Measured properties

As measured, Sr2CuO3 is found to have a Néel temperature of 5.5 K.
As measured, DyNi2B2C (approximate) is found to have a Néel temperature of 10.5 K.
As measured, Mn3ZnN (perovskite, onset of triangular phase; second magnetic transition at 140 K) is found to have a Néel temperature of 183 K.
As measured, K2RuCl5(H2O) is found to have a Néel temperature of 4 K.